Values from experiment

Experiments find that Fe35Ni25Co15Cr20Al5 (polycrystal, fcc, as-cast) has a Young's modulus of 147 GPa.
Experiments find that SiC (reinforcement particles, literature value) has a Young's modulus of 410 GPa.
Experiments find that Cr0.68Ti0.19Al0.13N (film) has a Young's modulus of 418 GPa.
Experiments find that BaTiO3 (ceramic, perovskite, poled ceramic of density 5.5 g/cm3) has a Young's modulus of 110 GPa.
Experiments find that Al2O3 (ceramic, commercial grade AD-999, 298 K) has a Young's modulus of 386 GPa.
Experiment gives Re (P63/mmc, hcp, 293 K) a Young's modulus of 460.6 GPa.
Experiments find that ZrN (fcc) has a Young's modulus of 495 GPa.
Experiments find that Ti (commercially pure, grade 2) has a Young's modulus of 105 GPa.
Experiment gives (ZrO2)0.98(Y2O3)0.02 (ceramic, pulsed current sintered 1500 C 6 min, 99.3% dense, minor Al2O3) a Young's modulus of 208 GPa.
Experiments find that VN (film, cubic, epitaxial (001) film on MgO, derived from measured stiffnesses, along [110]) has a Young's modulus of 368 GPa.
Experiments find that Ni3Al (polycrystal, 298 K) has a Young's modulus of 203.1 GPa.
Experiment gives Au (fcc, 293 K) a Young's modulus of 77.2 GPa.